| composition | resistivity [μΩ cm], measured |
|---|---|
| Ce (ideal, residual resistivity subtracted, 273 K) | 79 |
| Au0.9816Pd0.0184 (400 K) | 3.7 |
| Au (polycrystal, 99.99% purity bonding wire, 293 K) | 2.3 |
| Ni (1200 K) | 50 |